| compound | activation energy of ionic conduction [kcal/mol], measured |
|---|---|
| LiAl11O17 (P63/mmc, beta alumina, for Li, 453 to 1073 K) | 8.4 |
| AgCl (extrinsic, low-temperature region, CdCl2-doped) | 6.5 |